formula	unit cell (experimental)
Cu9S5 (digenite, pseudocubic subcell)	a = 5.57 Å
LiFeO2 (I41/amd, α, ordered tetragonal, annealed at 570 C)	a = 4.057 Å, c = 8.759 Å